Measured properties

formula & method & surface energy [J/m²] \\
\hline
Si ((110) face) & experiment & 1.43 \\